| composition | longitudinal speed of sound [km/s], lab-measured |
|---|---|
| Fe2SiO4 (isotropic average, from elastic constants, 500 K) | 6.74 |
| Na (along [110], 298 K) | 3.31 |
| Er (298 K) | 3.08 |
| SiO2 (quartz) | 6.06 |